Rb2KPdF6 (I4/mmm, tetragonal, 298 K) | experimental | density 4.05 g/cm³
CuYPbS3 (orthorhombic, calculated from X-ray cell) | experimental | density 5.818 g/cm³